Reported measurements

In the laboratory, NaAlSi3O8 (albite, triclinic, highly Al/Si ordered) shows a unit cell of a = 8.16 Å, b = 12.77 Å, c = 7.17 Å.

According to lab measurements, NaMn(H2PO3)3(H2O) has a unit cell of a = 9.16 Å, b = 14.96 Å, c = 14.9 Å.

In the laboratory, Na2NbF6 (P42/mnm, powder, trirutile) shows a unit cell of a = 5.04 Å, c = 10.28 Å.

In the laboratory, Hf (P63/mmc, hcp (A3), 293 K) shows a unit cell of a = 3.19 Å.

In the laboratory, Hg0.7Pb0.3Ba2Ca2Cu3O8 (P4/mmm, tetragonal) shows a unit cell of a = 3.84 Å, c = 15.82 Å.

According to lab measurements, CaFeSi2O6 (hedenbergite) has a unit cell of a = 9.85 Å, b = 9.02 Å, c = 5.26 Å.

In the laboratory, UP2O7 (orthorhombic) shows a unit cell of a = 11.53 Å, b = 12.81 Å, c = 7.04 Å.

In the laboratory, U (powder, β, tetragonal, 993 K) shows a unit cell of a = 10.76 Å, c = 5.66 Å.

In the laboratory, Pb10Te6O20(OH)14(CrO4)(H2O)5 (chromschieffelinite, orthorhombic) shows a unit cell of a = 9.66 Å, b = 19.5 Å, c = 10.51 Å.

In the laboratory, Na2CO3 (P63/mmc, α, 770 K) shows a unit cell of a = 5.21 Å, c = 6.47 Å.

In the laboratory, V6C5 (monoclinic, ordered, cell angle given as gamma = 109.8 deg) shows a unit cell of a = 5.09 Å, b = 10.18 Å, c = 8.82 Å.

In the laboratory, Fe0.5Pt0.5Sb3 (Im-3, skutterudite) shows a unit cell of a = 9.2 Å.

In the laboratory, NiAl2O4 (Fd-3m, spinel) shows a unit cell of a = 8.05 Å.

In the laboratory, Cu2.46Ba6In0.54Sn4S16 (cubic) shows a unit cell of a = 14.55 Å.

According to lab measurements, PuSi2 (I41/amd, α, ThSi2 type, Si-rich limit of variable composition) has a unit cell of a = 3.97 Å, c = 13.72 Å.

In the laboratory, Na1.38Mn(Fe(CN)6)0.91 (Fm-3m, cubic, contains 15 wt% water) shows a unit cell of a = 10.53 Å.

In the laboratory, Cu3AsSe4 (I-42m, famatinite) shows a unit cell of a = 5.57 Å, c = 10.96 Å.

In the laboratory, TiSe2 (P-3m1, CdI2 type) shows a unit cell of c = 6.01 Å.

In the laboratory, HoNi4B (P6/mmm, 298 K) shows a unit cell of c = 6.94 Å.

According to lab measurements, WO3 (P4/nmm, powder, tetragonal, 1223 K) has a unit cell of a = 5.27 Å, c = 3.92 Å.

According to lab measurements, Mg3Si4O10(OH)2 (talc) has a unit cell of a = 5.29 Å, b = 9.16 Å, c = 18.95 Å.

In the laboratory, GdFeO3 (ceramic, perovskite, second phase in sintered Co-Gd ferrite) shows a unit cell of a = 5.35 Å, b = 5.6 Å, c = 7.66 Å.

In the laboratory, KNd(SO4)2 (powder, triclinic) shows a unit cell of a = 6.92 Å, b = 5.31 Å, c = 9.05 Å.

According to lab measurements, C (P63/mmc, graphite) has a unit cell of a = 2.46 Å, c = 6.74 Å.